composition, source, unit cell
"UO3 (P-3m1, α)", experimental, "a = 3.971 Å, c = 4.168 Å"
La0.3Sr0.7Al0.65Ta0.35O3 (cubic perovskite), experimental, a = 7.736 Å
MnMo6S7 (rhombohedral), experimental, "a = 9.48 Å, c = 10.522 Å"
"HfH2 (tetragonal (fct), face-centred tetragonal cell, 300 K)", experimental, "a = 4.919 Å, c = 4.363 Å"
(Cs6Br)2Cs5Ga15Ge9Se48 (tetragonal), experimental, "a = 14.381 Å, c = 27.934 Å"
"AlMn3C (Pm-3m, cubic antiperovskite)", experimental, a = 3.856 Å
"SrLa2Se4 (I-43d, Th3P4 type)", experimental, a = 9.124 Å
"BiCu3Fe4O12 (Im-3, cubic AA'3B4O12-type perovskite)", experimental, a = 7.433 Å
BaNa2Nb5O14F (tetragonal bronze), experimental, "a = 12.403 Å, c = 3.926 Å"
"YH2.31 (δ, in two-phase Zr-Y hydride; H content from lattice parameter, 298 K)", experimental, a = 5.204 Å
"Ti0.5Fe0.5OF (P42/mnm, rutile)", experimental, "a = 4.644 Å, c = 3.01 Å"
VOCl (bulk), experimental, "a = 3.78 Å, b = 3.3 Å, c = 7.91 Å"